Reported measurements

| formula | piezoelectric coefficient e24 [C/m²], experimental |
|---|---|
| Ba2NaNb5O15 | 3.4 |